## NdCrO3 (orthorhombic, Pbnm setting)
Measured results
unit cell: a = 5.425 Å, b = 5.478 Å, c = 7.694 Å

## Ca3SiO5 (rhombohedral R, hexagonal axes, 1373 K)
Measured results
unit cell: a = 7.15 Å, c = 25.56 Å

## NH4MnF3 (Pm-3m, cubic perovskite, 298 K)
Measured results
unit cell: a = 4.241 Å

## SmF3 (P-3c1, powder, tysonite type)
Measured results
unit cell: a = 6.954 Å, c = 7.118 Å

## MgIn (NaBi type)
Measured results
unit cell: a = 3.25 Å, c = 4.39 Å

## (Ag0.79Co0.11)Co(H2O)2BP2O8(H2O)0.67 (hexagonal)
Measured results
unit cell: a = 9.432 Å, c = 15.75 Å

## CuBr
Measured results
unit cell: a = 5.68 Å

## GaN (P63mc, film, wurtzite, anisotropically strained a-plane film, out-of-plane a, grown at 1065 C)
Measured results
unit cell: a = 3.192 Å

## Sm3S4 (stoichiometric composition)
Measured results
unit cell: a = 8.516 Å

## Fe1.6SiO4 (laihunite-3M, monoclinic with unique axis a, alpha 91.0 deg)
Measured results
unit cell: a = 4.805 Å, b = 10.189 Å, c = 17.403 Å

## Gd2S3 (I-43d, γ, Th3P4-defect structure)
Measured results
unit cell: a = 8.387 Å

## Hg2I2 (I4/mmm, moschelite)
Measured results
unit cell: a = 4.92 Å, c = 11.6 Å

## Cs4(UO2)5O7
Measured results
unit cell: a = 18.776 Å, b = 7.07 Å, c = 14.958 Å

## SmBa2Cu3O7 (ceramic, layered perovskite)
Measured results
unit cell: c = 11.789 Å

## TmP5O14 (type II)
Measured results
unit cell: a = 12.84 Å, b = 12.73 Å, c = 12.38 Å

## FeAsSe (arsenopyrite type, 298 K)
Measured results
unit cell: c = 5.95 Å

## Mn (Im-3m, bcc, above 1143 C, high-temperature phase)
Measured results
unit cell: a = 3.08 Å

## Cu2MnGeS4 (orthorhombic)
Measured results
unit cell: a = 7.635 Å

## Cu(N3)2 (orthorhombic)
Measured results
unit cell: c = 3.07 Å

## Tb (hex)
Measured results
unit cell: a = 3.6 Å

## Sr(Fe0.5Sb0.5)O3 ((NH4)3FeF6 type)
Measured results
unit cell: a = 7.916 Å

## LaFe2Al8 (CeFe2Al8 type)
Measured results
unit cell: a = 12.65 Å, b = 14.36 Å

## Co2TiGa (298 K)
Measured results
unit cell: a = 5.848 Å

## Sr2SnO4 (I4/mmm, K2NiF4 type)
Measured results
unit cell: a = 4.052 Å, c = 12.58 Å